{"formula": "BaAl1.4Li0.6O2.8F1.2 (hexagonal, 298 K)", "source": "measured", "unit cell": "a = 10.44 Å, c = 8.77 Å"}
{"formula": "(PbS)1.18TiS2 (monoclinic misfit layer, PbS sublattice)", "source": "measured", "unit cell": "a = 5.8 Å, b = 5.881 Å, c = 11.759 Å"}
{"formula": "Cs2CrO4", "source": "measured", "unit cell": "a = 6.302 Å, b = 11.19 Å, c = 8.36 Å"}
{"formula": "Na2In2GeS6 (monoclinic)", "source": "measured", "unit cell": "c = 12.235 Å"}